Values from experiment

[measured] Fe (commercial purity, 99.95% Fe): resistivity = 10 μΩ cm
[measured] ZrB2: resistivity = 9 μΩ cm
[measured] Ag0.899Pd0.101 (100 K): resistivity = 4.72 μΩ cm
[measured] Co (293 K): resistivity = 5.71 μΩ cm
[measured] Ni0.799Fe0.170Mo0.031 (nominal composition): resistivity = 60 μΩ cm
[measured] Ni (soft (annealed), 293 K): resistivity = 7.24 μΩ cm
[measured] Cu (after 10% elongation at room temperature, 293 K): resistivity = 1.67 μΩ cm
[measured] Gd21Fe79 (amorphous, film, 4.2 K): resistivity = 195 μΩ cm
[measured] Pt0.826Rh0.174 (90 Pt-10 Rh by weight, 273 K): resistivity = 18.4 μΩ cm
[measured] Cu0.1569Pd0.8431 (273 K): resistivity = 28.9 μΩ cm
[measured] Au (conductivity): resistivity = 2.29 μΩ cm
[measured] Au (1200 K): resistivity = 11.5 μΩ cm
[measured] W (along [100], 273.15 K): resistivity = 4.98 μΩ cm
[measured] Pt0.8Ir0.2: resistivity = 35 μΩ cm
[measured] Pu (C2/m, β, high-temperature phase): resistivity = 110 μΩ cm
[measured] CuRh2S4 (Fd-3m, spinel, 298 K): resistivity = 1585 μΩ cm